Experiment gives Ge0.07GaN (P63mc, film, 1.3e+18 carriers per cm³, wurtzite, direct, n-type, sputtered at 400 C, 120 W, UV-Vis absorption, 298 K) an optical gap of 3.02 eV.

Experiments find that AgGaGe5Se12 (photon energy at absorption coefficient 300 cm-1, optical absorption edge, 100 K) has an optical gap of 2.42 eV.